[experimental] PbMoO4 (I41/a, quasi-shear mode polarized in (001) plane, 15 MHz, in the basal plane): transverse speed of sound = 1.3 km/s
[experimental] GaAs (F-43m, zincblende, along [100]): transverse speed of sound = 3.35 km/s
[experimental] Na0.71Ca0.29Al1.29Si2.71O8 (plagioclase, displacement along [001], along [100]): transverse speed of sound = 3.37 km/s
[experimental] BN (F-43m, zinc blende, derived from elastic constants, along [111], 300 K): transverse speed of sound = 10.4 km/s
[experimental] CaWO4 (tetragonal, Hill average of measured adiabatic single-crystal elastic constants, 293 K): transverse speed of sound = 2.466 km/s
[experimental] Pb0.47Sn0.53Te (Fm-3m, NaCl type, polarised along [1-10], along [110], 298 K): transverse speed of sound = 2.66 km/s
[experimental] MnO (Fm-3m, rock salt, Hill average from single-crystal constants, 296 K): transverse speed of sound = 3.573 km/s
[experimental] KMgF3 (Pm-3m, cubic perovskite, Hill average of single-crystal elastic constants, 293 K): transverse speed of sound = 3.934 km/s
[experimental] KAl3Si3O10(OH)2 (muscovite, displacement along [010], along [100]): transverse speed of sound = 4.95 km/s
[experimental] PbS (galena, polarised along [1-10], along [110], 298 K): transverse speed of sound = 2.55 km/s
[experimental] SrF2 (Hill average of single-crystal elastic constants, 260 K): transverse speed of sound = 2.852 km/s
[experimental] Mg2SiO4 (Fd-3m, spinel, isotropic average from elastic moduli, 298 K): transverse speed of sound = 5.78 km/s
[experimental] Fe (Im-3m, bcc, 298 K): transverse speed of sound = 3.25 km/s
[experimental] MgAl2O4 (Fd-3m, spinel, natural spinel disordered by heat treatment, isotropic average from single-crystal elastic constants, 298 K): transverse speed of sound = 5.522 km/s
[experimental] H2O (ice Ih, along c, 257 K): transverse speed of sound = 1.81 km/s
[experimental] CaCO3 (calcite, isotropic polycrystal average): transverse speed of sound = 3.44 km/s
[experimental] Mg1.86Fe0.14SiO4 (olivine, displacement along [001], along [010]): transverse speed of sound = 4.418 km/s
[experimental] (Mn0.02Fe0.64Mg0.23Ca0.11)3Al2Si3O12 (Ia-3d, garnet, displacement along [001], along [110]): transverse speed of sound = 4.87 km/s
[experimental] (Mn0.02Fe0.64Mg0.23Ca0.11)3Al2Si3O12 (Ia-3d, garnet, displacement along [1-10], along [110]): transverse speed of sound = 4.92 km/s
[experimental] LiIO3 (α, hexagonal, along c, 293 K): transverse speed of sound = 1.99 km/s
[experimental] Y3Al5O12 (garnet, along [100], 298 K): transverse speed of sound = 5.0311 km/s
[experimental] Na0.47Ca0.53Al1.53Si2.47O8 (plagioclase, displacement along [100], along [010]): transverse speed of sound = 3.63 km/s
[experimental] Au: transverse speed of sound = 1.18 km/s
[experimental] Mg2SiO4 (Imma, polycrystal, β, 298 K): transverse speed of sound = 5.6 km/s